CePd2Ga is a metallic conductor, and has no energy gap.

Cu3Pd has an energy gap of 0 eV. It is a metal.

BiPd has an energy gap of 0 eV. It is a metal.

Pd3Ag2S is metallic, so its energy gap is 0 eV.

For Pd3P, the energy gap is zero.

Pb3Se2Br2 (Eg = 1.48 eV) is a semiconductor.